The valence and conduction bands of nickel aluminate are separated by 3.34 eV. Ti₄AlN₃ has no band gap: it is a metal.